Measured properties

Q: What unit cell has been measured for NaCl (from 2d spacing of (200) planes)?
A: a = 5.641 Å.

Q: What unit cell has been measured for CaCe3(CO3)4F3 (B2S (12R))?
A: a = 7.11 Å, c = 226.08 Å.